Measured properties

## NdTe
Measured results
Néel temperature: 13 K

## MnBr2 (CdI2 type)
Measured results
Néel temperature: 2.16 K

## Ho2O2S
Measured results
Néel temperature: 2.25 K

## TbMo6S8 (approximate)
Measured results
Néel temperature: 0.9 K

## Ho0.1Dy0.9 (onset of helical order)
Measured results
Néel temperature: 175 K

## CrSb (P63/mmc, NiAs type)
Measured results
Néel temperature: 723 K

## BaFe2O4 (orthorhombic)
Measured results
Néel temperature: 880 K

## Tm (onset of longitudinal wave order)
Measured results
Néel temperature: 56 K

## SrFe2As2 (approximate, coincides with structural transition)
Measured results
Néel temperature: 200 K

## USb2 (P4/nmm, ZrSiS type)
Measured results
Néel temperature: 205 K

## EuPt4Ge12 (Im-3, filled skutterudite, highest of several successive magnetic transitions)
Measured results
Néel temperature: 1.78 K

## BaNi2(PO4)2 (R-3)
Measured results
Néel temperature: 24 K

## TmTe (Fm-3m, rocksalt, approximate value)
Measured results
Néel temperature: 0.43 K

## KMnF3 (perovskite, onset of collinear order; canted below 81 K)
Measured results
Néel temperature: 88 K

## ErVO3 (perovskite)
Measured results
Néel temperature: 110 K

## CdCr2O4 (spinel, spiral order)
Measured results
Néel temperature: 7.8 K

## ErCu2Ge2
Measured results
Néel temperature: 1.9 K

## YbMnO3 (hexagonal, Mn sublattice ordering, for Mn)
Measured results
Néel temperature: 80 K

## Mn0.976Ru0.024 (polycrystal, α-Mn, approximate value)
Measured results
Néel temperature: 135 K

## NpIr2 (Fd-3m, cubic Laves phase (MgCu2 type))
Measured results
Néel temperature: 7.5 K

## Cr0.967Fe0.033
Measured results
Néel temperature: 248 K

## CaV2O4 (powder, calcium ferrite type)
Measured results
Néel temperature: 78 K

## EuCo2P2
Measured results
Néel temperature: 67 K

## CaFeAsH (coincident tetragonal-orthorhombic transition)
Measured results
Néel temperature: 113 K

## Sr2CuO2Cl2
Measured results
Néel temperature: 256 K

## TbVO3 (distorted perovskite, ordering of Tb sublattice)
Measured results
Néel temperature: 10.4 K

## Fe3(PO4)2(H2O)8 (vivianite)
Measured results
Néel temperature: 9 K

## Tm (to c-axis modulated structure)
Measured results
Néel temperature: 56 K

## FeS (P63/mmc, NiAs type)
Measured results
Néel temperature: 613 K

## TiFe2
Measured results
Néel temperature: 280 K

## DyCr0.92Al0.08O3 (Cr sublattice ordering, TN1)
Measured results
Néel temperature: 112 K

## TlMnF3 (Pm-3m, cubic perovskite)
Measured results
Néel temperature: 76 K